Experimental results

- HgCl2 (orthorhombic): heat capacity (measured) 73.88 J/(mol K)
- BeO (α, 298 K): heat capacity (measured) 25.56 J/(mol K)